Laboratory data

- ScPt2 (Laves): superconducting temperature (measured) 0.7 K